Experimental results

[measured] Mo (Mo 3d5/2, for Mo): core-level binding energy = 227.85 eV